Measured properties

In the laboratory, Si3N4 (ceramic, post-sintered reaction-bonded, Y2O3 + MgSiN2 additives, 0.01 wt% Al, 298 K) shows a thermal conductivity of 84 W/(m K). In the laboratory, BeO (2073 K) shows a thermal conductivity of 15.449 W/(m K).